Values from experiment

Q: What electronic permittivity has been measured for CsI (mid-infrared, as embedding medium)?
A: 3.